Measured properties

As measured, TiO2 (I41/amd, anatase, from specific gravity) is found to have a density of 3.9 g/cm³.
Al2O3 (fibre, printed as specific gravity) was studied experimentally, and its density equals 3.95 g/cm³.
Hg2I2 (tetragonal) was studied experimentally, and its density equals 7.78 g/cm³.
As measured, SiC (β, face-centered cubic, X-ray density) is found to have a density of 3.22 g/cm³.
GaTeCl was studied experimentally, and its density equals 4.17 g/cm³.
As measured, Sb2S2O (C2/m, kermesite, calculated from X-ray cell) is found to have a density of 4.69 g/cm³.
As measured, Gd (hexagonal, 293 K) is found to have a density of 7.87 g/cm³.
As measured, CaZn(CO3)2 (minrecordite) is found to have a density of 3.45 g/cm³.
Mg2(CO3)(OH)2(H2O)3 (C2, artinite) was studied experimentally, and its density equals 2 g/cm³.
As measured, PuF6 (Pnma) is found to have a density of 5.158 g/cm³.
Cu3AsS4 (enargite, printed as specific gravity) was studied experimentally, and its density equals 4.4 g/cm³.
CaMn(BeOH)2Si5O13(H2O)2 (Pca21, chiavennite, directly measured, natural sample) was studied experimentally, and its density equals 2.64 g/cm³.
Al2Si2O5(OH)4 (nacrite) was studied experimentally, and its density equals 2.581 g/cm³.
Ca0.1Sr0.6Ba0.3Fe11.9La0.1O19 (P63/mmc, ceramic, magnetoplumbite) was studied experimentally, and its density equals 5.37 g/cm³.
ThSiO4 (I41/amd, α, zircon type (thorite), hydrothermal) was studied experimentally, and its density equals 6.71 g/cm³.
As measured, Ba(BrO3)2(H2O) (monoclinic, 291 K) is found to have a density of 3.99 g/cm³.
As measured, Gd (initial density of shock samples) is found to have a density of 7.93 g/cm³.
As measured, Mo2C (β, hexagonal L'3) is found to have a density of 9.18 g/cm³.
FeS2 (pyrite) was studied experimentally, and its density equals 5 g/cm³.
As measured, K3Fe10S14 (I4/mmm, bartonite, measured directly, natural mineral) is found to have a density of 3.305 g/cm³.
NbN (δ, cubic) was studied experimentally, and its density equals 8.3 g/cm³.
As measured, YVO4 (Nd-doped laser crystal) is found to have a density of 4.22 g/cm³.
ThSi was studied experimentally, and its density equals 9.03 g/cm³.
Rb2Mg(MoO4)2(H2O)2 (P21/c, powder) was studied experimentally, and its density equals 3.42 g/cm³.
As measured, Pb9As13S28 (liveingite, monoclinic) is found to have a density of 5.33 g/cm³.
NaBePO4 (beryllonite) was studied experimentally, and its density equals 2.84 g/cm³.
Rb2KMoF6 (Fm-3m, powder, elpasolite) was studied experimentally, and its density equals 3.92 g/cm³.
SiO2 (quartz, mineral specific gravity) was studied experimentally, and its density equals 2.6 g/cm³.
MgHPO4(H2O)3 (orthorhombic) was studied experimentally, and its density equals 2.123 g/cm³.
As measured, U3O8 (Amm2, α) is found to have a density of 8.39 g/cm³.
PbBr2 (298 K) was studied experimentally, and its density equals 6.66 g/cm³.
As measured, NaF (300 K) is found to have a density of 2.796 g/cm³.